Laboratory data

Yb (ideal, residual resistivity subtracted, 273 K) | experimental | resistivity 25.5 μΩ cm
Mg (hexagonal, along c, 293 K) | experimental | resistivity 3.77 μΩ cm
ZrC (cubic) | experimental | resistivity 43 μΩ cm
Y (298 K) | experimental | resistivity 59.6 μΩ cm
Ag (residual resistivity subtracted, 295 K) | experimental | resistivity 1.6 μΩ cm
Ag0.798Pd0.202 (400 K) | experimental | resistivity 10.78 μΩ cm
Mo (Im-3m, bcc, 2800 K) | experimental | resistivity 78.2 μΩ cm
Pt0.6466Ir0.3534 (polycrystal, annealed) | experimental | resistivity 36 μΩ cm
W2C (hexagonal densely packed) | experimental | resistivity 75.5 μΩ cm
Ti (293 K) | experimental | resistivity 50 μΩ cm
Cd (hexagonal, 273 K) | experimental | resistivity 6.67 μΩ cm
SN (conductivity, polymeric (SN)x, fibrous crystal, along b, 77 K) | experimental | resistivity 33 μΩ cm
TiB2 (P6/mmm, 298 K) | experimental | resistivity 5.7 μΩ cm
Sr (100 K) | experimental | resistivity 4.58 μΩ cm
Re (hexagonal, 273 K) | experimental | resistivity 18.6 μΩ cm
Cd (P63/mmc, hcp, 293 K) | experimental | resistivity 6.8 μΩ cm